Experiments find that GaP has a valence band width of 12.3 eV.

Experiments find that V2O5 (O 2p band, sample type not described) has a valence band width of 6 eV.

Experiment gives InSb (Γ1 valence band bottom to valence band top) a valence band width of 11.7 eV.

Experiments find that GaAs (F-43m, zincblende, bottom edge of valence-band spectrum, uncorrected for broadening) has a valence band width of 12.9 eV.

Experiments find that RbI (full width at half maximum) has a valence band width of 2.1 eV.

Experiment gives Ni (d-band width only) a valence band width of 3.3 eV.

Experiment gives InSb (Γ1v to valence band maximum) a valence band width of 11.2 eV.

Experiments find that Si has a valence band width of 12.5 eV.